compound & method & heat capacity [J/(mol K)] \\
\hline
B (300 K) & experiment & 12 \\
Ni (298.15 K) & experiment & 26 \\
CaCO3 (R-3c, calcite, mean over 0-100 C, 273 to 373 K) & experiment & 84 \\
Nd2O3 (hexagonal) & experiment & 111 \\
Pu (298 K) & experiment & 31 \\
Tl (P63/mmc, hcp, 298 K) & experiment & 26 \\
GaAs (300 K) & experiment & 47 \\
CaSO4(H2O)2 (gypsum, 293 K) & experiment & 188 \\
C (polycrystal, graphite, fired graphite, mean over 0-100 C, 273 to 373 K) & experiment & 10 \\
Cu (average value) & experiment & 25 \\
BiBr3 (298.15 K) & experiment & 101 \\
Y2O3 (Raytran commercial grade, 300 K) & experiment & 104 \\
B10H14 & experiment & 219 \\
Ni (mean over 0-100 C, 273 to 373 K) & experiment & 26 \\
Ir (near room temperature) & experiment & 25 \\
Ni (mean over 0 to 100 C, 273 to 373 K) & experiment & 26 \\
MnO (298 K) & experiment & 45 \\
Hf (alpha, hcp, 298 K) & experiment & 26 \\
K2S (298 K) & experiment & 75 \\
Mg2SiO4 (298.15 K) & experiment & 119 \\
PbO (mean over range, 273 to 373 K) & experiment & 51 \\
CuO (298 K) & experiment & 45 \\
Yb (300 K) & experiment & 26 \\
Na2CO3(H2O)10 & experiment & 540 \\
CuS (298 K) & experiment & 48 \\
Te & experiment & 26 \\
Mn (298.15 K) & experiment & 26 \\
TiO2 (298 K) & experiment & 57 \\
Pt (source labels it c_v, 300 K) & experiment & 26 \\
Tl2Se (298.15 K) & experiment & 80 \\
Cu2Sb (298 K) & experiment & 77 \\
Pd (fcc, 298 K) & experiment & 26 \\